As measured, UNi2Ge2 (I4/mmm, ThCr2Si2 type, for U) is found to have an effective paramagnetic moment of 3.08 μB. As measured, GeCo2O4 (approximate value, for Co) is found to have an effective paramagnetic moment of 4.9 μB. As measured, TbOs4P12 (Im-3, filled skutterudite, for Tb) is found to have an effective paramagnetic moment of 10.86 μB. As measured, UAs (for U) is found to have an effective paramagnetic moment of 3.4 μB. Mn0.33NbS2 (P6322, for Mn) was studied experimentally, and its effective paramagnetic moment equals 4.8 μB. Eu8Ga16Ge30 (Pm-3n, type-I clathrate, for Eu) was studied experimentally, and its effective paramagnetic moment equals 7.9 μB. Lu1.65Ni21B6 (Fm-3m, modified Curie law fit, mean per Ni atom, for Ni) was studied experimentally, and its effective paramagnetic moment equals 0.33 μB. CsReF6 (for Re, 300 K) was studied experimentally, and its effective paramagnetic moment equals 1.53 μB. As measured, NiO1.95 (powder, O3, metastable, delithiated, for Ni, 150 to 320 K) is found to have an effective paramagnetic moment of 0.93 μB. Mn0.0404Cu0.9596 (slow-cooled solid solution, for Mn) was studied experimentally, and its effective paramagnetic moment equals 5.04 μB. UOSe (P4/nmm, PbFCl type, Curie-Weiss fit below 300 K transition, for U) was studied experimentally, and its effective paramagnetic moment equals 2.87 μB. As measured, NaFeF4 (powder, fit above 450 K, for Fe) is found to have an effective paramagnetic moment of 5.93 μB. YbFe4Sb12 (Im-3, polycrystal, filled skutterudite, per formula unit (one Yb), fit above 100 K, may include Fe4Sb12 contribution, for Yb) was studied experimentally, and its effective paramagnetic moment equals 3.09 μB. As measured, NdPt4Ge12 (Im-3, filled skutterudite, for Nd) is found to have an effective paramagnetic moment of 3.72 μB. Na5Co3F14 (powder, for Co) was studied experimentally, and its effective paramagnetic moment equals 4.76 μB. As measured, WSCl3 (for W) is found to have an effective paramagnetic moment of 0.54 μB. As measured, FeSO4(H2O)7 (for Fe) is found to have an effective paramagnetic moment of 5.3 μB. As measured, NiO(OH) (γ, hydrated sample, NiO1.499 with 1.15 H2O, for Ni, 77 to 290 K) is found to have an effective paramagnetic moment of 2.09 μB. HoAlO3 (powder, Curie-Weiss fit 350-650 K, for Ho) was studied experimentally, and its effective paramagnetic moment equals 11.26 μB. SmOs4Sb12 (filled skutterudite, Curie-Weiss fit with van Vleck term, for Sm) was studied experimentally, and its effective paramagnetic moment equals 0.63 μB. CeAg2Si2 (for Ce) was studied experimentally, and its effective paramagnetic moment equals 2.54 μB. Ho2RhSi3 (AlB2-derived hexagonal, for Ho) was studied experimentally, and its effective paramagnetic moment equals 10.66 μB. Co2AlO4 (Fd-3m, spinel, Co2+Co3+AlO4, for Co) was studied experimentally, and its effective paramagnetic moment equals 4.14 μB. As measured, GdP (for Gd) is found to have an effective paramagnetic moment of 7.72 μB.